Laboratory data

By experiment, one obtains for Fe2TiO5 a band gap of 2.18 eV. Measurements on GaAs (polycrystal, optical, 300 K) yield a band gap of 1.42 eV. Measurements on Sb2Se3 (orthorhombic, approximate) yield a band gap of 1.1 eV. By experiment, one obtains for InSb (F-43m, zinc blende, direct) a band gap of 0.24 eV. Measurements on Cu3SbSe4 (298 K) yield a band gap of 0.31 eV. By experiment, one obtains for Cu2ZnGeS4 (orthorhombic) a band gap of 2.04 eV. Measurements on Ga2Se3 yield a band gap of 1.98 eV. By experiment, one obtains for CeTi2O6 a band gap of 2.7 eV. By experiment, one obtains for ZnO (P63mc, wurtzite, bulk value) a band gap of 3.37 eV. Measurements on La2Te3 yield a band gap of 1.4 eV. Measurements on Al0.476In0.524As (direct, lattice matched to InP, 300 K) yield a band gap of 1.44 eV. Measurements on Cu2ZnSnSe4 (film) yield a band gap of 0.94 eV. By experiment, one obtains for CdTe (direct, mainly room-temperature values) a band gap of 1.5 eV. By experiment, one obtains for NaF (Fm-3m, rock-salt, approximate) a band gap of 12.0 eV. By experiment, one obtains for CdS (film, n-type buffer layer) a band gap of 2.5 eV. By experiment, one obtains for Cd3Pb2(SeO3)4I2(H2O) (monoclinic) a band gap of 3.42 eV. Measurements on Si (film, microcrystalline, approximate, about same as crystalline Si) yield a band gap of 1.12 eV. By experiment, one obtains for GaSb (bulk, 77 K) a band gap of 0.81 eV. Measurements on TiO2 (Pbca, brookite) yield a band gap of 3.23 eV. Measurements on ZnS (film, electrodeposited layers) yield a band gap of 3.75 eV. By experiment, one obtains for Li2Sr6CdSn4S16 (cubic) a band gap of 3.42 eV. Measurements on FeSe2 (orthorhombic) yield a band gap of 1.0 eV. Measurements on Cu0.5Pb1.75GeS4 (cubic) yield a band gap of 1.48 eV. By experiment, one obtains for CdTe (F-43m, ZnS type) a band gap of 1.6 eV.